Experimental results

SrPb3 (tetragonal) by measurement -> unit cell a = 4.955 Å, c = 5.025 Å
NiS (R3m, powder, millerite) by measurement -> unit cell c = 3.151 Å
NbN0.75 (tetragonal, approximate composition) by measurement -> unit cell a = 4.38 Å, c = 4.31 Å
ErBa2Cu3O7 (orthorhombic 123) by measurement -> unit cell c = 11.62 Å
Cs2O3 (I-43d, Pu2C3 type) by measurement -> unit cell a = 9.88 Å
NpO2 (cubic) by measurement -> unit cell a = 5.425 Å
CaTiO3 (perovskite, cubic or pseudocubic perovskite cell; oxygen content given as 3-x) by measurement -> unit cell a = 3.85 Å
TmRu2 (P63/mmc, MgZn2 type (C14)) by measurement -> unit cell a = 5.23 Å, c = 8.74 Å
Fe2TiO5 (pseudobrookite, monoclinic) by measurement -> unit cell a = 22.23 Å, b = 3.73 Å, c = 9.8 Å
RuAsSe (arsenopyrite type, 298 K) by measurement -> unit cell a = 6.089 Å
Co(OH)2 (P-3m1, CdI2 type (C6)) by measurement -> unit cell a = 3.2 Å, c = 4.66 Å
Ti0.969Mo0.031 (α″ martensite (orthorhombic)) by measurement -> unit cell a = 2.98 Å